As measured, Si (acceptor, substitutional, for Ir) is found to have a defect level below the conduction band of 0.24 eV.

Si (acceptor, attributed to <100> dumbbell, for self-interstitial) was studied experimentally, and its defect level below the conduction band equals 0.39 eV.

As measured, SiC (4H, P1 centre, tentative assignment, from gap minus 2.11 eV threshold, for carbon antisite-vacancy pair, 77 K) is found to have a defect level below the conduction band of 1.15 eV.

Si (donor, interstitial, for Li) was studied experimentally, and its defect level below the conduction band equals 0.033 eV.

Si (deep level controlling lifetime in n-type, for Au) was studied experimentally, and its defect level below the conduction band equals 0.54 eV.

Si (donor, interstitial, implanted, annealed 620 C, for K) was studied experimentally, and its defect level below the conduction band equals 0.073 eV.

Si (donor, emission activation energy, field-enhanced emission, n-type Cz-Si co-doped with P and B, for BH2 complex) was studied experimentally, and its defect level below the conduction band equals 0.175 eV.

As measured, TiO2 (donor, approximate ionization energy, for Nb) is found to have a defect level below the conduction band of 0.05 eV.

Si (A-center, n-type Si, fast-neutron irradiated, for vacancy-oxygen) was studied experimentally, and its defect level below the conduction band equals 0.16 eV.

SiC (4H, donor, quasi-cubic site, for N) was studied experimentally, and its defect level below the conduction band equals 0.1 eV.

ZnS (film, deep electron trap E1, Al-related, n-type ZnS:Al, for Al) was studied experimentally, and its defect level below the conduction band equals 0.21 eV.

As measured, Si (donor, for thermal donor) is found to have a defect level below the conduction band of 0.15 eV.

As measured, Si (charge transition =/-, for divacancy) is found to have a defect level below the conduction band of 0.23 eV.

Ge (donor, optical ionization energy, for As) was studied experimentally, and its defect level below the conduction band equals 0.0145 eV.

As measured, Si (for vacancy-arsenic pair) is found to have a defect level below the conduction band of 0.46 eV.

Si (acceptor, (-/0) transition, interface defect, for Pb centre (dangling bond at Si(111)-SiO2 interface)) was studied experimentally, and its defect level below the conduction band equals 0.3 eV.

ZnO (donor, ionisation of singly ionised vacancy, for O vacancy) was studied experimentally, and its defect level below the conduction band equals 0.44 eV.

As measured, SiC (F-43m, 3C, donor, for N, 300 K) is found to have a defect level below the conduction band of 0.06 eV.

Si (n-type, P-doped Czochralski, after rapid thermal processing, for divacancy) was studied experimentally, and its defect level below the conduction band equals 0.39 eV.

Si (electron-irradiated, for oxygen-vacancy complex (A center)) was studied experimentally, and its defect level below the conduction band equals 0.16 eV.

As measured, Si (double donor, 0/++ occupancy level of negative-U centre, for oxygen-related thermal double donor) is found to have a defect level below the conduction band of 0.32 eV.

As measured, Ge (Fd-3m, diamond, shallow donor, for P) is found to have a defect level below the conduction band of 0.013 eV.

As measured, Si (for dislocation) is found to have a defect level below the conduction band of 0.6 eV.

Si (0/+ transition, for B interstitial) was studied experimentally, and its defect level below the conduction band equals 0.12 eV.